Measurements on Th (280 K) yield an elastic constant C12 of 48.8 GPa.
Measurements on Cu (Fm-3m, fcc, adiabatic, 298 K) yield an elastic constant C12 of 119.9 GPa.
By experiment, one obtains for Cu0.9484Si0.0516 an elastic constant C12 of 118.8 GPa.
Measurements on H2O (hexagonal ice) yield an elastic constant C12 of 7.1 GPa.
Measurements on AgI (P63mc, wurtzite, 298 K) yield an elastic constant C12 of 21.3 GPa.
By experiment, one obtains for RbCl (Fm-3m, NaCl type, 4.2 K) an elastic constant C12 of 6.49 GPa.
Measurements on Ru (hexagonal, 298 K) yield an elastic constant C12 of 188 GPa.
By experiment, one obtains for U (orthorhombic, 293 K) an elastic constant C12 of 46.22 GPa.
By experiment, one obtains for TaC0.9 an elastic constant C12 of 90 GPa.
Measurements on Y3Ga5O12 (Ia-3d, garnet) yield an elastic constant C12 of 117 GPa.
By experiment, one obtains for Ta (Im-3m, bcc) an elastic constant C12 of 157 GPa.
Measurements on Y3Al5O12 yield an elastic constant C12 of 111 GPa.